Experimental results

By experiment, one obtains for PuPt3 (Pm-3m, Cu3Au type) a unit cell of a = 4.11 Å.
Measurements on CuSe (klockmannite, deformed covellite type) yield a unit cell of a = 14.21 Å, c = 17.25 Å.
By experiment, one obtains for BaSO4 (baryte) a unit cell of a = 8.88 Å, b = 5.46 Å, c = 7.16 Å.
By experiment, one obtains for La0.71Sr0.29MnO3 (R-3c, rhombohedral) a unit cell of a = 5.51 Å, c = 13.36 Å.
By experiment, one obtains for TaP (I41md, β, NbAs type) a unit cell of a = 3.32 Å, c = 11.34 Å.
Measurements on Nb3Bi (Pm-3n, A15, high temperature and pressure phase) yield a unit cell of a = 5.32 Å.
Measurements on Cu(H2O)4(UO2HGeO4)2(H2O)2 yield a unit cell of a = 17.66 Å, b = 7.15 Å, c = 6.82 Å.
By experiment, one obtains for Na2S(H2O)9 (tetragonal) a unit cell of a = 9.33 Å, c = 12.85 Å.
Measurements on Ba0.5K0.5BiO2.465 (polycrystal, cubic perovskite, oxygen-deficient, annealed in N2) yield a unit cell of a = 4.32 Å.
By experiment, one obtains for Fe2Al9Si4O22(OH)2 (staurolite, 298 K) a unit cell of a = 7.9 Å, b = 16.65 Å, c = 5.63 Å.
Measurements on Ca2SiO4 (γ (shannonite)) yield a unit cell of a = 6.79 Å, b = 5.07 Å, c = 11.3 Å.
By experiment, one obtains for Ce2NiB9.7 (298 K) a unit cell of a = 5.65 Å, b = 11.24 Å, c = 4.2 Å.